composition, source, hole mass [m_e]
"GaAs (light holes, 298 K)", measured, 0.074
Cu2O (split-off), measured, 0.69
"In0.53Ga0.47As (light holes, 300 K)", measured, 0.053
"GaAs (approximate, perpendicular to quantum well layers, light holes)", measured, 0.08